Experimental results

According to lab measurements, Nb3Sn (β, sample with a = 5.2886 A) has a superconducting temperature of 17.5 K.
In the laboratory, Nb3Sn (Pm-3n, A15, irradiated by 12.4 MeV protons, fluence 5x10^17 cm^-2) shows a superconducting temperature of 15.3 K.
In the laboratory, V shows a superconducting temperature of 5.43 K.
According to lab measurements, Zr0.78Rh0.22 (amorphous, as-prepared, not annealed) has a superconducting temperature of 4.386 K.
According to lab measurements, Ti0.25Zr0.25Nb0.50 (quenched) has a superconducting temperature of 9.7 K.
In the laboratory, TaS2 (hexagonal) shows a superconducting temperature of 0.8 K.
In the laboratory, Ta3Ge shows a superconducting temperature of 8 K.
According to lab measurements, Bi2Sr2CaCu2O8 (2212, oxygen content y not specified; from sound velocity anomaly) has a superconducting temperature of 93.2 K.
In the laboratory, Nb3Rh (A15) shows a superconducting temperature of 2.64 K.
According to lab measurements, RuSr2EuCu2O8 has a superconducting temperature of 32 K.
In the laboratory, C (Fd-3m, film, diamond, heavily boron-doped, (111) homoepitaxial film, zero resistance) shows a superconducting temperature of 7.4 K.
In the laboratory, BiNb3 shows a superconducting temperature of 4.5 K.
According to lab measurements, Zn has a superconducting temperature of 0.9 K.
According to lab measurements, SnMo6S6Se2 has a superconducting temperature of 6.5 K.
According to lab measurements, Ga (amorphous, film) has a superconducting temperature of 8.4 K.
According to lab measurements, Hg0.9Re0.1Ba2CaCu2O6 (film, HgRe-1212, approximate; oxygen excess delta unspecified; epitaxial film) has a superconducting temperature of 120 K.
According to lab measurements, Zr (natural isotopic composition) has a superconducting temperature of 0.546 K.
In the laboratory, NbRh (P4/mmm, L1_0) shows a superconducting temperature of 3.76 K.
In the laboratory, Tc0.75Mo0.25 (approximate value) shows a superconducting temperature of 15 K.
In the laboratory, Nb0.055Mo0.301Re0.187Ru0.383Rh0.074 (P63/mmc, hcp) shows a superconducting temperature of 6.69 K.
According to lab measurements, HgBa2Ca2Cu3O8 (Hg-1223, oxygen excess delta) has a superconducting temperature of 133 K.
In the laboratory, RhSn2 (I4/mcm, C16) shows a superconducting temperature of 0.6 K.
In the laboratory, LaFe4P12 (LaFe4P12 type) shows a superconducting temperature of 4 K.
According to lab measurements, HgBa2Ca2Cu3O8 (Hg-1223, oxygen content 8+delta, ambient pressure, maximum reported) has a superconducting temperature of 135 K.
In the laboratory, FeSe0.5Te0.5 (film, zero resistance, film on CaF2) shows a superconducting temperature of 15 K.
In the laboratory, YBa2Cu3O7 (film, onset, PLD film grown at 872 C) shows a superconducting temperature of 90.2 K.
In the laboratory, DyBa2Cu3O7 (oxygen-annealed) shows a superconducting temperature of 92 K.
According to lab measurements, LaFe0.94Zn0.06AsO0.95F0.05 (resistive midpoint, nominal composition) has a superconducting temperature of 22.7 K.
In the laboratory, Hg (solid, bulk, at one atmosphere) shows a superconducting temperature of 4.15 K.
In the laboratory, SN (polymeric (SN)x, approximate value) shows a superconducting temperature of 0.27 K.
In the laboratory, La1.85Ba0.15CuO4 (onset, nominal oxygen content) shows a superconducting temperature of 33 K.
In the laboratory, ErRh4B4 (upper critical temperature of re-entrant superconductor) shows a superconducting temperature of 8.7 K.